Values from experiment

Measurements on SiO2 (at 589.3 nm, quartz (rock crystal), along c) yield a refractive index of 1.553.

Measurements on Na0.63Ca0.37Al1.37Si2.63O8 (at 589 nm, andesine, greatest principal value) yield a refractive index of 1.553.

By experiment, one obtains for Ca10(SiO4)3(SO4)3(OH)2 (at 589 nm, hydroxylellestadite, natural mineral, slightly off ideal composition, along c) a refractive index of 1.65.

By experiment, one obtains for SiO2 (at 1600 nm, quartz, relative to air, in the basal plane, 293 K) a refractive index of 1.527.

Measurements on Mg3B2O6 (at 589 nm, least principal value, 298 K) yield a refractive index of 1.6527.

Measurements on NaAl8V10O38(H2O)30 (at 589 nm, vanalite, least principal value) yield a refractive index of 1.71.

By experiment, one obtains for CaTiO3 (at 589 nm, perovskite) a refractive index of 2.34.

By experiment, one obtains for As2Se3 (at 100000 nm, along c) a refractive index of 2.7.

Measurements on Ca2Al2SiO7 (at 589 nm, gehlenite, along c) yield a refractive index of 1.66.

By experiment, one obtains for Hf (at 476.8 nm, along c) a refractive index of 2.83.

By experiment, one obtains for CaAl2Si7O18(H2O)7 (C2/m, at 589 nm, stilbite, least principal value) a refractive index of 1.49.

Measurements on KNbO3 (orthorhombic, least principal value) yield a refractive index of 2.1194.